Experimental results

SbI3 (at 589 nm, along c, 298 K) | experimental | refractive index 2.4
GaSb (at 354.2 nm, 300 K) | experimental | refractive index 3.8
Fe (at 1000 nm, 298 K) | experimental | refractive index 3.2
NaCu2(SO4)2OH(H2O) (C2/m, at 589 nm, natrochalcite, greatest principal value) | experimental | refractive index 1.7
As2O3 (at 589 nm, isotropic, octahedral form, made by sublimation) | experimental | refractive index 1.8
Na8KSi9O18(OH)9(H2O)19 (P21/c, at 589 nm, megacyclite, middle principal value) | experimental | refractive index 1.5
ZnSO4(H2O)7 (at 656.3 nm, goslarite, middle principal value) | experimental | refractive index 1.5
Mg3B7O13Cl (at 589 nm, boracite, orthorhombic, greatest principal value) | experimental | refractive index 1.7
CaF2 (at 435 nm, Eu-activated) | experimental | refractive index 1.4
Cu (film, at 1000 nm) | experimental | refractive index 0.2
CsH2AsO4 (at 532 nm, in the basal plane, 293 K) | experimental | refractive index 1.6
NH4Fe3H8(PO4)6(H2O)6 (at 589 nm, along c) | experimental | refractive index 1.6